Measured properties

| formula | magnetic anisotropy constant [MJ/m³], experimental |
|---|---|
| Li0.5Fe2.5O4 (spinel, disordered state, 77 K) | -0.016 |